Laboratory data

## Al2O3 (R-3c, at 1e+08 nm, sapphire, at 3 GHz microwave frequency, in the basal plane)
Experimental results
refractive index: 3.06

## La2O3 (at 2000 nm)
Experimental results
refractive index: 1.89

## NaYSiO4 (at 589 nm, hexagonal, along c)
Experimental results
refractive index: 1.804

## PbWO4 (I41/a, at 420 nm, scheelite, lower of two principal indices)
Experimental results
refractive index: 2.24

## H8NH4Fe3(PO4)6(H2O)6 (at 589 nm, greatest principal value)
Experimental results
refractive index: 1.591

## Cd(ClO4)2(H2O)6 (at 589 nm, least principal value)
Experimental results
refractive index: 1.48

## CaSO4 (Cmcm, at 589 nm, anhydrite, greatest principal value, 291 K)
Experimental results
refractive index: 1.6137

## TlClO4 (at 589 nm, orthorhombic, greatest principal value)
Experimental results
refractive index: 1.6542

## Mg2Si2O6 (at 589 nm, enstatite (orthopyroxene), pure end-member, middle principal value)
Experimental results
refractive index: 1.653

## SiO2 (P42/mnm, at 589 nm, stishovite, in the basal plane)
Experimental results
refractive index: 1.8

## BeAlSiO4(OH) (at 589 nm, euclase, anisotropic crystal)
Experimental results
refractive index: 1.66

## Pt (at 10600 nm, 298 K)
Experimental results
refractive index: 11.13

## (NH4)2Ni(SO4)2(H2O)6 (yellow light, greatest principal value)
Experimental results
refractive index: 1.508

## MgCrO4(H2O)7 (at 589 nm, orthorhombic, least principal value)
Experimental results
refractive index: 1.521

## NbSi2 (P6222, at 400 nm, C40, in the basal plane)
Experimental results
refractive index: 2.981

## KH2AsO4 (at 546 nm, paraelectric, point group -42m, along c)
Experimental results
refractive index: 1.52

## PbSO4 (at 589 nm, anglesite, least principal value)
Experimental results
refractive index: 1.88

## CuI (at 435.8 nm)
Experimental results
refractive index: 2.5621

## CdTe (F-43m, at 10600 nm, zinc blende, typical value)
Experimental results
refractive index: 2.6

## MgO (magnesia)
Experimental results
refractive index: 1.74

## ZnSO4(H2O)6 (at 589 nm, bianchite, middle principal value)
Experimental results
refractive index: 1.4895

## CaTiSiO5 (C2/c, at 589 nm, sphene (titanite), middle principal value)
Experimental results
refractive index: 1.907

## Fe2O3 (R-3c, at 656 nm, hematite, in the basal plane)
Experimental results
refractive index: 3.042

## CoSi2 (Fm-3m, film, at 12398 nm, fluorite, epitaxial MBE film)
Experimental results
refractive index: 7.474

## Mg3B2(OH)6(PO4)2(H2O)6 (at 589 nm, lueneburgite, greatest principal value)
Experimental results
refractive index: 1.545

## PbS2O6(H2O)4 (at 589 nm, in the basal plane)
Experimental results
refractive index: 1.6351

## HgI2 (P42/nmc, red tetragonal, along c)
Experimental results
refractive index: 2.455

## Na4ZrSi6O15(OH)2(H2O) (Pnc2, at 589 nm, terskite, least principal value)
Experimental results
refractive index: 1.576

## Pt(NH3)2(NO2)2(OH)2 (isomer with NH3 trans to NO2, greatest principal value)
Experimental results
refractive index: 1.815

## TeO2 (at 633 nm, along c)
Experimental results
refractive index: 2.412

## As2S3 (amorphous, infrared, near transmission peak)
Experimental results
refractive index: 2.4

## GeO2 (P42/mnm, at 589 nm, rutile, greatest principal value)
Experimental results
refractive index: 2.07